Values from experiment

By experiment, one obtains for SiC (ceramic, hot-pressed, 1 kg load) a Knoop hardness of 1880 kgf/mm².
By experiment, one obtains for ZnS (grade ZnS(s)) a Knoop hardness of 250 kgf/mm².
Measurements on SiC yield a Knoop hardness of 2450 kgf/mm².
By experiment, one obtains for Co (10 g load, mechanically polished) a Knoop hardness of 324 kgf/mm².
By experiment, one obtains for NiTi (polycrystal, 25 g load, annealed, nominal composition, large elastic recovery) a Knoop hardness of 176 kgf/mm².
By experiment, one obtains for SiO2 (quartz) a Knoop hardness of 750 kgf/mm².
Measurements on MgO (perpendicular to cleavage planes, 600 g load) yield a Knoop hardness of 692 kgf/mm².
Measurements on Gd3Ga5O12 (Ia-3d, garnet) yield a Knoop hardness of 1098 kgf/mm².
Measurements on TiB2 (30 g load) yield a Knoop hardness of 3370 kgf/mm².
Measurements on C (diamond, approximate, synthetic abrasive) yield a Knoop hardness of 7000 kgf/mm².
Measurements on NaCl (rocksalt) yield a Knoop hardness of 18 kgf/mm².
By experiment, one obtains for Mo2C (typical value) a Knoop hardness of 1800 kgf/mm².
Measurements on Ag yield a Knoop hardness of 60 kgf/mm².
By experiment, one obtains for InP (F-43m, sphalerite, H15 load) a Knoop hardness of 535 kgf/mm².
Measurements on ZrB2 (ceramic, HK0.1, density above 95%, 873 K) yield a Knoop hardness of 900 kgf/mm².
By experiment, one obtains for Ge (50 g load) a Knoop hardness of 692 kgf/mm².
By experiment, one obtains for NbC (Fm-3m, rock salt (B1), mean value) a Knoop hardness of 2470 kgf/mm².
Measurements on WSi2 (I4/mmm, tetragonal, MoSi2 type, 100 g load) yield a Knoop hardness of 1090 kgf/mm².
Measurements on TiB2 (hexagonal, 1 N load, sintered, indicative value) yield a Knoop hardness of 2600 kgf/mm².
Measurements on BP (100 g load) yield a Knoop hardness of 3200 kgf/mm².
By experiment, one obtains for KCl (Fm-3m, (100) face, NaCl type, along [100]) a Knoop hardness of 9.5 kgf/mm².
Measurements on WC (approximate value) yield a Knoop hardness of 2100 kgf/mm².
By experiment, one obtains for AlN (P63mc, wurtzite, 300 K) a Knoop hardness of 1200 kgf/mm².
By experiment, one obtains for Al2O3 (R-3c, corundum, 50 g load) a Knoop hardness of 1655 kgf/mm².